- YBa2Cu3O6.25 (plane Cu2 site, saturation value, for Cu, in the basal plane): ordered moment (measured) 0.45 μB
- CeRh3B2 (P6/mmm, CeCo3B2 type, localized Ce 4f contribution only, for Ce): ordered moment (measured) 0.56 μB
- Pr0.7Ca0.3VO3 (orthorhombic, low temperature, metallic, weakly ordered, for V): ordered moment (measured) 0.14 μB
- La0.6Sr0.4FeO2.992 (powder, rhombohedral, unquenched, for Fe, 298 K): ordered moment (measured) 1.3 μB
- UPt3 (for U): ordered moment (measured) 0.02 μB
- SrCrO3 (P4/mmm, tetragonal perovskite, minority tetragonal phase, for Cr): ordered moment (measured) 0.8 μB
- NiSO4 (CrVO4 type, for Ni): ordered moment (measured) 2.1 μB
- Sm2Fe17N3 (R-3m, Th2Zn17 type, rhombohedral, 9d site, for Fe): ordered moment (measured) 2.2 μB
- MnSn2 (tetragonal, for Mn): ordered moment (measured) 2.3 μB
- Fe2.875Cr0.125Al0.5Si0.5 (Fm-3m, powder, DO3, Fe on B sites, nominal composition, for Fe, 298 K): ordered moment (measured) 2.4 μB
- CoPd3 (for Co): ordered moment (measured) 1.9 μB
- LaMnO3 (orthorhombic, for Mn): ordered moment (measured) 3.9 μB
- CoCl2(H2O)2 (deuterated, for Co, along [010]): ordered moment (measured) 2.8 μB
- TbCo2Si2 (for Tb): ordered moment (measured) 8.9 μB
- CrSb (P63/mmc, for Cr, 290 K): ordered moment (measured) 2.8 μB
- TbCo2Si2 (I4/mmm, powder, ThCr2Si2 type, for Tb, along c, 4.2 K): ordered moment (measured) 8.9 μB
- UN (NaCl type, for U): ordered moment (measured) 0.75 μB
- UBi2 (for U, 78 K): ordered moment (measured) 2.1 μB
- Mn1.9Cr0.1Sb (Mn(I) site, antiferromagnetic state, for Mn, 298 K): ordered moment (measured) 1.7 μB
- Cr2S3 (R-3, β, Cr III site, for Cr, 4.2 K): ordered moment (measured) 1.8 μB
- Cr (average moment per atom, spin density wave, for Cr, 77 K): ordered moment (measured) 0.4 μB
- CuFeS2 (for Fe, along [001]): ordered moment (measured) 3.9 μB
- MnS2 (pyrite, for Mn): ordered moment (measured) 5 μB
- Fe3Al (Fe I site, for Fe): ordered moment (measured) 2.1 μB